Experimental results

Experiments find that Ni (300 K) has an elastic constant C44 of 125 GPa.

Experiment gives Fe3O4 (magnetite, 298 K) an elastic constant C44 of 98.7 GPa.

Experiments find that ZrC0.94 (given for compositions ZrC0.94 to ZrC0.89, 298 K) has an elastic constant C44 of 159.3 GPa.